Experimental results

composition & method & melting point [°C] \\
\hline
Li3N & experiment & 845 \\
TiAl3 (incongruent, peritectic) & experiment & 1392.9 \\
NaAl(SO4)2(H2O)12 & experiment & 62.5 \\
MgTi2O5 (orthorhombic) & experiment & 1645 \\
PbSO4 (anglesite) & experiment & 1087 \\
BaZnF4 & experiment & 785 \\
As2Te3 & experiment & 360 \\
CrB2 (hexagonal) & experiment & 2170 \\
Cr23C6 (incongruent (peritectic)) & experiment & 1518 \\
Ag3AsS3 (proustite) & experiment & 480 \\
TiC (cubic) & experiment & 3140 \\
LiH (Fm-3m, rock salt) & experiment & 692 \\
Au(OTeF5)3 & experiment & 128 \\
TiC & experiment & 3147 \\
AgGaS2 (I-42d, chalcopyrite) & experiment & 966 \\
Ti3O5 & experiment & 1777 \\
KPO3 (listed as hexametaphosphate) & experiment & 810 \\
W2C & experiment & 2850 \\
NaHSO4(H2O) (monoclinic) & experiment & 58.5 \\
ICl & experiment & 25 \\
Ta (bcc) & experiment & 2985 \\
Nd2O3 & experiment & 2233 \\
ZrF4 (sublimes at 904 C) & experiment & 932 \\
NaHS & experiment & 350 \\